Q: What resistivity has been measured for Po?
A: 46 μΩ cm.